Measured properties

compound, source, hyperfine field [T]
"Fe2.91Sn0.09O4 (powder, spinel, tetrahedral A site, 55 nm particles, for Fe, 300 K)", lab-measured, 49.1
"Y2Co14B (8j2 site, for Co, 4.2 K)", lab-measured, 10.9
"Li0.38Zn0.2Ni0.04Fe2.38O4 (Fd-3m, spinel, tetrahedral A site, for Fe)", lab-measured, 39.1
"Fe0.9Mn0.1PO4 (η (heterosite-like), refit of digitized published spectrum, for Fe, 4.2 K)", lab-measured, 50.15
"FeS (troilite, for Fe, 298 K)", lab-measured, 30.8
"Gd3Fe5O12 (Ia-3d, garnet, tetrahedral d site, for Fe, 80 K)", lab-measured, 47.4
"Ca0.5La0.5FeO2.744 (powder, perovskite, tetrahedral Fe3+, S=5/2, for Fe)", lab-measured, 43.1
"YFeO3 (powder, orthorhombic perovskite, octahedral site, for Fe, 77 K)", lab-measured, 55.2
"Fe0.947Cr0.053H0.90 (9R-type metal lattice, h sites, Fe with no nearest or next-nearest Cr neighbours, for Fe, 4.2 K)", lab-measured, 33.3
"CeCo12B6 (low-field line, Co in domains, for Co, 4.2 K)", lab-measured, 3.69
"Fe3O4 (powder, magnetite, outer sextet, tetrahedral Fe3+ site; sample partly oxidised, for Fe, 298 K)", lab-measured, 49.2
"NpN (for Np, 4.2 K)", lab-measured, 270
"BaFe11.5Mn0.5O19 (powder, hexaferrite, 2b site, for Fe, 300 K)", lab-measured, 40.2
"RbMnCl3(H2O)2 (α, internal field at second proton site, below 4.56 K, for H)", lab-measured, 0.2912
"CuO (monoclinic, at dilute substitutional 111Cd impurity, for Cd, 10 K)", lab-measured, 2.7
"Fe2.625Cr0.375Al0.5Si0.5 (Fe with 2 Fe nearest neighbours, for Fe, 298 K)", lab-measured, 7.9